composition, source, linear thermal expansion coefficient [10⁻⁶/K]
"ZrV1.4P0.6O7 (Pa-3, ceramic, cubic, mean, below end of transition, 300 to 380 K)", experimental, 6.4